Experimental results

compound & method & diffusion prefactor D0 [cm²/s] \\
\hline
CdS (for Au, 573 to 973 K) & experiment & 91 \\
Zr (P63/mmc, polycrystal, α, for Zr, 923 to 1098 K) & experiment & 0.059 \\
LiH (deuterium tracer, three-dimensional diffusion model, for D, 673 to 823 K) & experiment & 0.0241 \\
ZnS (for Cu) & experiment & 0.0026 \\
NaCl (intrinsic region, for Na) & experiment & 77 \\
Si (neutral-vacancy component, for As) & experiment & 0.066 \\
NaCl (for Br, 770 to 920 K) & experiment & 20 \\
ZnS (for Mn) & experiment & 2300 \\
Ge (for Co, 1023 to 1123 K) & experiment & 0.16 \\
Be (polycrystal, for Ag, 923 to 1183 K) & experiment & 6.2 \\
GaAs (for Sn) & experiment & 0.038 \\
GaAs (self-diffusion, arsenic pressure dependent, for As) & experiment & 0.00055 \\
ZnO (P63mc, wurtzite, for Zn, along c) & experiment & 8.2e-06 \\
Si (extrinsic, n > ni; D = D0 exp(-Ea/kT)(n/ni), for As) & experiment & 45.8 \\
Ti (α, for Mn, along c, 878 to 1135 K) & experiment & 0.6 \\
SiO2 (amorphous, ion implanted, first of two entries, for As) & experiment & 67.25 \\
NiO (for Ni) & experiment & 0.022 \\
Nb (bcc, monovacancy term of two-exponential fit, for Nb) & experiment & 0.008 \\
Ti (P63/mmc, α (hcp), for O) & experiment & 0.8 \\
U (gamma, for Co, 1056 to 1262 K) & experiment & 0.00035 \\
CaTiSiO5 (titanite, 4He, for He) & experiment & 60 \\
Ca2SiO4 (for Ca) & experiment & 0.02 \\
Ag0.68Cd0.32 (for Ag) & experiment & 0.14 \\
Ag (Fm-3m, fcc, for Cu) & experiment & 1.2 \\